Measured properties

By experiment, one obtains for Fe2TiO4 (Fd-3m, spinel, 298 K) a formation enthalpy of -356 kcal/mol.
Measurements on Fe2SiO4 (spinel) yield a formation enthalpy of -351.9 kcal/mol.